Laboratory data

When OsO4 (298 K) is measured, the formation enthalpy is -385 kJ/mol. Researchers measured NH4NO3 (orthorhombic, 298 K) and found that its formation enthalpy is -365.4 kJ/mol. When La0.36H0.64 is measured, the formation enthalpy is -67 kJ/mol. When Rh2Pu (298 K) is measured, the formation enthalpy is -180 kJ/mol. When CaCO3 (R-3c, calcite, 298 K) is measured, the formation enthalpy is -1186 kJ/mol. Researchers measured TiO2 (tetragonal, 298 K) and found that its formation enthalpy is -944 kJ/mol. Researchers measured TlI (orthorhombic, 298 K) and found that its formation enthalpy is -123 kJ/mol. When KClO3 (monoclinic, 298 K) is measured, the formation enthalpy is -391 kJ/mol. When Ca2SiO4 (gamma) is measured, the formation enthalpy is -2317.9 kJ/mol. Researchers measured Se (monoclinic, relative to trigonal Se, 298.15 K) and found that its formation enthalpy is 2.14 kJ/mol. When NH4HF2 (orthorhombic, 298 K) is measured, the formation enthalpy is -807 kJ/mol. When VO2 (monoclinic, 298 K) is measured, the formation enthalpy is -713.8 kJ/mol. When MgCO3 (R-3c, magnesite, assessed for consistency with phase equilibria, 298 K) is measured, the formation enthalpy is -1113.6 kJ/mol. Researchers measured CsN3 and found that its formation enthalpy is -10 kJ/mol. When H3OUF6 (298.15 K) is measured, the formation enthalpy is -2641.4 kJ/mol. When P (white, relative to red phosphorus, 298 K) is measured, the formation enthalpy is 18 kJ/mol. When LaI3 is measured, the formation enthalpy is -669.4 kJ/mol. When Cu2O (298 K) is measured, the formation enthalpy is -167.26 kJ/mol. When YbI3 is measured, the formation enthalpy is -561 kJ/mol. Researchers measured LiBH4 (298 K) and found that its formation enthalpy is -190.8 kJ/mol. Researchers measured BaCO3 (298 K) and found that its formation enthalpy is -1218.8 kJ/mol. When MgAl2O4 (spinel, 298 K) is measured, the formation enthalpy is -2288 kJ/mol. Researchers measured K2O (constant-enthalpy free-energy fit from 298 K, 298 K) and found that its formation enthalpy is -361.5 kJ/mol. When HgS (red, 298 K) is measured, the formation enthalpy is -53 kJ/mol.